| formula | unit cell, measured |
|---|---|
| Al2O3 (χ, orthohexagonal cell, from gibbsite) | a = 9.64 Å |
| Pt0.58Re0.42 ((Pt) solid solution, saturation limit, composition approximate) | a = 3.9 Å |